{"formula": "ZnTiF6 (R-3c, VF3 type)", "source": "lab-measured", "unit cell": "a = 5.23 Å, c = 13.42 Å"}
{"formula": "Se3.3S4.7 (gamma-sulfur type, monoclinic, approximate composition)", "source": "lab-measured", "unit cell": "a = 8.579 Å, b = 13.405 Å, c = 9.354 Å"}
{"formula": "MgB2 (polycrystal, from 99% crystalline boron)", "source": "lab-measured", "unit cell": "a = 3.082 Å, c = 3.524 Å"}
{"formula": "In0.02Ga0.98As (powder, layer removed from substrate, unstrained; composition derived from Vegard's law)", "source": "lab-measured", "unit cell": "a = 5.661 Å"}
{"formula": "MnCO3 (R-3c, calcite type)", "source": "lab-measured", "unit cell": "a = 4.773 Å, c = 15.642 Å"}
{"formula": "Ga3.22Ni2.78Zr (1/1 approximant, Tsai-type)", "source": "lab-measured", "unit cell": "a = 13.374 Å"}
{"formula": "Ag2MnGeTe4 (polycrystal, orthorhombic, ordered rock-salt form)", "source": "lab-measured", "unit cell": "a = 12.52 Å, b = 4.182 Å, c = 5.987 Å"}
{"formula": "CsMo2P3O13 (α)", "source": "lab-measured", "unit cell": "a = 7.479 Å, b = 8.461 Å, c = 9.018 Å"}
{"formula": "Sn (body-centered tetragonal, 293 K)", "source": "lab-measured", "unit cell": "a = 5.831 Å, c = 3.182 Å"}
{"formula": "Na2Ti3O7 (monoclinic)", "source": "lab-measured", "unit cell": "a = 8.571 Å, b = 3.804 Å, c = 9.135 Å"}
{"formula": "LiGaO2", "source": "lab-measured", "unit cell": "a = 5.406 Å, c = 5.013 Å"}
{"formula": "ZnWO4 (Cr3+-doped)", "source": "lab-measured", "unit cell": "a = 4.72 Å, b = 5.7 Å, c = 4.96 Å"}
{"formula": "K3(MnO4)(CrO4) (R3m)", "source": "lab-measured", "unit cell": "a = 5.8 Å, c = 21.3 Å"}
{"formula": "Mn2(AsO4)(OH) (sarkinite)", "source": "lab-measured", "unit cell": "a = 12.65 Å, b = 13.51 Å, c = 10.15 Å"}
{"formula": "(NO)3La2(NO3)9 (P4132)", "source": "lab-measured", "unit cell": "a = 13.659 Å"}
{"formula": "NaI (cF8)", "source": "lab-measured", "unit cell": "a = 6.47 Å"}
{"formula": "NiAl (Pm-3m, CsCl type, 298 K)", "source": "lab-measured", "unit cell": "a = 2.874 Å"}
{"formula": "KAlSi3O8 (maximum microcline)", "source": "lab-measured", "unit cell": "a = 8.561 Å, b = 12.966 Å, c = 7.216 Å"}
{"formula": "TmRh1.3Sn4 (phase II (pseudotetragonal) or III (fcc), not distinguished)", "source": "lab-measured", "unit cell": "a = 13.701 Å"}
{"formula": "Ne (Fm-3m, fcc)", "source": "lab-measured", "unit cell": "a = 4.455 Å"}
{"formula": "LaCoO3 (film, perovskite, pseudocubic, 40 nm epitaxial film, tensile-strained on SrTiO3/Si(100), 298 K)", "source": "lab-measured", "unit cell": "a = 3.89 Å, c = 3.77 Å"}
{"formula": "La3Nd11(SiO4)9O3 (P63/m, apatite)", "source": "lab-measured", "unit cell": "a = 9.638 Å, c = 21.35 Å"}
{"formula": "BaTe (Fm-3m, B1)", "source": "lab-measured", "unit cell": "a = 7.005 Å"}
{"formula": "PrO1.700", "source": "lab-measured", "unit cell": "a = 11.071 Å"}
{"formula": "Zn2TiO4 (Fd-3m, spinel, inverse spinel)", "source": "lab-measured", "unit cell": "a = 8.467 Å"}
{"formula": "NiSO4(H2O)6 (powder, retgersite (tetragonal, α))", "source": "lab-measured", "unit cell": "a = 6.79 Å, c = 18.286 Å"}
{"formula": "Eu2O3 (B-type, monoclinic)", "source": "lab-measured", "unit cell": "a = 14.113 Å, b = 3.603 Å, c = 8.808 Å"}
{"formula": "HI (high-temperature, face-centred cubic, 130 K)", "source": "lab-measured", "unit cell": "a = 6.246 Å"}
{"formula": "BaZr0.81Sc0.19O3 (19 mol% Sc, hydrated, protons not in formula)", "source": "lab-measured", "unit cell": "a = 4.191 Å"}
{"formula": "Ga2Ni3 (P63/mmc, Ni2In type, high-temperature γ form)", "source": "lab-measured", "unit cell": "a = 4 Å, c = 4.983 Å"}
{"formula": "Na2PuF6 (hexagonal, prepared from aqueous solution)", "source": "lab-measured", "unit cell": "a = 6.055 Å, c = 3.571 Å"}
{"formula": "HoOF (cubic fluorite-like)", "source": "lab-measured", "unit cell": "a = 5.523 Å"}